Measured properties

| compound | microindentation hardness [kgf/mm²], measured |
|---|---|
| InAs | 330 |